Measured properties

Al (film, film much thicker than mean free path, Hall, 298 K) | measured | electron mobility 8.7 cm²/(V s)
GaAs (lower valley, low field) | measured | electron mobility 8000 cm²/(V s)
In0.53Ga0.47As (low field) | measured | electron mobility 12000 cm²/(V s)
GaP0.5As0.5 (1.5e+17 carriers per cm³, epitaxial, n-type, Se, Te or Sn doped, 300 K) | measured | electron mobility 250 cm²/(V s)
Ga0.5In0.5As (film, ordered (GaAs)2(InAs)2 monolayer superlattice, about 0.6 um thick, on InP, Hall, 300 K) | measured | electron mobility 7000 cm²/(V s)
GaAs (1e+17 carriers per cm³, n-type, doping 1e17 cm-3) | measured | electron mobility 4300 cm²/(V s)
GaAs (film, 1e+14 carriers per cm³, n-type, unintentionally doped epilayer, 300 K) | measured | electron mobility 7600 cm²/(V s)
GaAs (pure material) | measured | electron mobility 8000 cm²/(V s)
C (Fd-3m, diamond, high-resistivity photoconducting diamond, Hall, 298 K) | measured | electron mobility 1800 cm²/(V s)
InSb (3e14 to 1e15 carriers per cm3, Hall, 78 K) | measured | electron mobility 325000 cm²/(V s)
Si (amorphous, film, donor hopping, glow-discharge film, P-doped and B-compensated, donors 5.8e18 cm-3, drift, 298 K) | measured | electron mobility 0.0008 cm²/(V s)
GaAs (Hall) | measured | electron mobility 6950 cm²/(V s)
SiC (F-43m, film, 2.4e+16 carriers per cm³, 3C, undoped n-type CVD epilayer on Si(100), Hall, 298 K) | measured | electron mobility 729 cm²/(V s)
Ga0.94In0.06Sb (4.7e+17 carriers per cm³, 300 K) | measured | electron mobility 2930 cm²/(V s)
GaN (film, 2e+19 carriers per cm³, n-type, Si-doped, degenerate, Hall, 300 K) | measured | electron mobility 135 cm²/(V s)
GaN (film, 4e+16 carriers per cm³, undoped n-type, GaN buffer on sapphire, Hall, 298 K) | measured | electron mobility 600 cm²/(V s)
Pb0.80Sn0.20Se (Fm-3m, 4.8e+19 carriers per cm³, rock-salt, n-type, Sb-doped, Hall, 298 K) | measured | electron mobility 261 cm²/(V s)
Al0.38Ga0.62N (film, 2.9e+18 carriers per cm³, n-type, undoped, after hydrogen plasma passivation, Hall, 298 K) | measured | electron mobility 5 cm²/(V s)
GaAs (2.1e+07 carriers per cm³, semi-insulating, annealed at 950 C, seed end, Hall, 300 K) | measured | electron mobility 7500 cm²/(V s)
Ga2O3 (β, n-type, floating zone, along [010]) | measured | electron mobility 78 cm²/(V s)
Cu (product of measured Hall coefficient and conductivity, Hall, 300 K) | measured | electron mobility 32 cm²/(V s)
Si (film, 1e+16 carriers per cm³, n-type, 1.0 um (100) film on (100) spinel, Hall) | measured | electron mobility 300 cm²/(V s)
Ag1.2Cu0.8Se (α, n-type, metal excess, assuming one electron per excess Ag, 673 K) | measured | electron mobility 6.8 cm²/(V s)
Fe0.995Ir0.005Si2 (Cmce, polycrystal, 1.1e+20 carriers per cm³, β, n-type, sintered, about 95% dense, Hall, 300 K) | measured | electron mobility 0.21 cm²/(V s)